Q: What unit cell has been measured for PdCl2 (orthorhombic)?
A: a = 3.818 Å, b = 3.347 Å, c = 11.022 Å.

Task: give the experimental result for Li(N2H5)SO4 (orthorhombic).
Answer: unit cell a = 8.97 Å, b = 9.91 Å, c = 5.18 Å